Measured properties

[experimental] (NH4)2TiO(SO4)2 (at 589 nm, β, only one index listed): refractive index = 1.6
[experimental] Lu2SiO5 (doped with 0.2% Ce): refractive index = 1.8
[experimental] Al2O3 (R-3c, sapphire, visible light): refractive index = 1.8
[experimental] AgBr (infrared): refractive index = 2.2
[experimental] CoErF5 (at 589 nm, middle principal value): refractive index = 1.6
[experimental] PbSeO4 (at 589 nm, kerstenite, middle principal value): refractive index = 2
[experimental] LiF (at 2200 nm): refractive index = 1.4
[experimental] Ca2SiO4 (Pnma, at 589 nm, γ, greatest principal value): refractive index = 1.7
[experimental] As2O3 (at 589 nm, greatest principal value): refractive index = 2
[experimental] Fe2(SO4)3(H2O)6 (at 589 nm, lausenite, artificial crystals, greatest principal value): refractive index = 1.7
[experimental] SiO2 (at 589 nm, tridymite, synthetic, greatest principal value): refractive index = 1.5
[experimental] KH2PO4 (at 579.065 nm, relative to air, along c, 298 K): refractive index = 1.5